Experimental results

| compound | cohesive energy [eV per atom], measured |
|---|---|
| N (solid, 0 K) | 4.9 |
| Cu (fcc) | 3.5 |